Measured properties

- GaAs ((100) face, MBE (4x6) or c(8x2) surface, with Ag): Schottky barrier for electrons (lab-measured) 0.97 eV
- SiC (P63mc, (0001) face, 4H, as-grown epitaxial graphene contact with buffer layer, Si-face, with C): Schottky barrier for electrons (lab-measured) 0.55 eV